| formula | refractive index, measured |
|---|---|
| KAlSi3O8 (at 589 nm, monoclinic K-feldspar, greatest principal value) | 1.524 |
| CuCl2(H2O)2 (at 589 nm, eriochalcite, middle principal value) | 1.685 |
| CaMgSi2O6 (at 589 nm, diopside, natural gem material, typical value, greatest principal value) | 1.701 |
| Mn (at 4762 nm) | 6.2 |
| Ca2Mg5Si8O22F2 (at 589 nm, middle principal value) | 1.593 |
| Fe2(SO4)3 (orthorhombic, single value listed) | 1.802 |
| Ca4MgAl4(PO4)6(OH)4(H2O)12 (C2/c, at 589 nm, montgomeryite, greatest principal value) | 1.582 |
| PbF2 (film, nominal value) | 1.75 |
| TiO2 (I41/amd, at 607 nm, anatase, along c, 298 K) | 2.4793 |
| Fe(NH4)2Cl5(H2O) (at 589.6 nm, single value for anisotropic crystal) | 1.78 |
| K2MgF4 (at 589 nm, in the basal plane) | 1.379 |
| CaSO4(H2O)0.5 (at 589 nm, bassanite, in the basal plane) | 1.55 |
| MgF2 (at 1500 nm, Irtran 1 material) | 1.3749 |
| Ta2O5 (film, at 2500 nm, indicative, varies with preparation) | 2.1 |
| H2O (P63/mmc, at 405 nm, ice Ih, relative to vacuum, in the basal plane, 270.15 K) | 1.3183 |
| Mg2SiO4 (at 589 nm, forsterite, mineral, 0-10 mol% fayalite, least principal value) | 1.635 |